Measured properties

## Zn85Sc15 (1/1 approximant)
Experimental results
Debye temperature: 226 K

## Rb
Experimental results
Debye temperature: 56 K